By experiment, one obtains for GdMnO3 (orthorhombic, bulk) a unit cell of a = 5.866 Å, b = 7.431 Å, c = 5.318 Å.